PdMn has no band gap: it is a metal.

Mn2Al3 has a band gap of 0 eV. It is a metal.